- PbCu(VO4)(OH) (Pnma, mottramite, calculated from X-ray cell): density (experimental) 6.19 g/cm³
- B (ceramic, sintered): density (experimental) 2.34 g/cm³
- MnS2 (hauerite): density (experimental) 3.46 g/cm³
- Ti (β, bcc, 1158 K): density (experimental) 4.4 g/cm³
- Cr7C3 (P31c, hexagonal): density (experimental) 6.9 g/cm³
- Bi2O3 (monoclinic): density (experimental) 9.04 g/cm³
- Ti0.8619Cr0.1381 (β, brine quenched): density (experimental) 4.834 g/cm³
- Y2O2S (powder, Tb-doped phosphor): density (experimental) 4.9 g/cm³
- NaCa2Si3O8(OH) (pectolite, mineral specific gravity): density (experimental) 2.86 g/cm³
- Pb6As5Sb3S18 (bernarlottiite, triclinic, calculated from X-ray cell): density (experimental) 5.601 g/cm³
- P (red, cubic, 298 K): density (experimental) 2.35 g/cm³
- Cu3(IO3)6(H2O)2 (P-1, bellingerite): density (experimental) 4.89 g/cm³
- Ca4B4(BO4)(SiO4)3(OH)3(H2O) (P21/c, bakerite): density (experimental) 2.88 g/cm³
- B(OH)3 (sassolite, triclinic): density (experimental) 1.5172 g/cm³
- Na3.14Ca2.86GaAs4 (hexagonal, X-ray density, 200 K): density (experimental) 3.35 g/cm³
- NH4Al(SO4)2(H2O)12 (cubic, H4_13 type): density (experimental) 1.64 g/cm³
- Al2O3 (sapphire, synthetic, 293 K): density (experimental) 4 g/cm³
- CaAl(PO4)(OH)2(H2O) (C2221, foggite, calculated from X-ray cell): density (experimental) 2.771 g/cm³
- Sn2.7Pb0.3Bi2Se6 (orthorhombic, calculated from X-ray cell): density (experimental) 6.881 g/cm³
- Mg(NH4)(PO4)(H2O) (Pmn21, dittmarite, calculated from unit cell): density (experimental) 2.19 g/cm³
- Nb3Ir: density (experimental) 11.52 g/cm³
- H2O (ice I, 173 K): density (experimental) 0.9292 g/cm³
- MnSi: density (experimental) 5.82 g/cm³
- CaAl2Si2O8 (anorthite, natural, An95.4, initial sample density): density (experimental) 2.783 g/cm³